Reported measurements

[experimental] InTe (I4/mcm, tetragonal): electron mass = 0.09 m_e
[experimental] GaAs (F-43m, zincblende, 300 K): electron mass = 0.068 m_e
[experimental] InSb (F-43m, zincblende, band edge): electron mass = 0.0139 m_e
[experimental] InAs (n-type, band edge): electron mass = 0.025 m_e
[experimental] InSb (n-type, at Fermi level 10.55 meV above band edge, 4.2 K): electron mass = 0.017 m_e
[experimental] In0.53Ga0.47As (F-43m, zincblende): electron mass = 0.041 m_e
[experimental] HgI2 (in the basal plane, 1.2 K): electron mass = 0.37 m_e
[experimental] Si (density-of-states, 300 K): electron mass = 0.33 m_e